{"formula": "GdBe13 (fit above 19 K, for Gd)", "source": "measured", "effective paramagnetic moment [μB]": 7.82}
{"formula": "TmBa2Cu3O6.65 (orthorhombic, as grown in O2, for Tm)", "source": "measured", "effective paramagnetic moment [μB]": 7.53}
{"formula": "Ni(NO3)2(H2O)6 (from molar susceptibility, diamagnetic correction neglected, for Ni)", "source": "measured", "effective paramagnetic moment [μB]": 3.24}
{"formula": "ErAl1.84Ni0.16 (for Er)", "source": "measured", "effective paramagnetic moment [μB]": 10}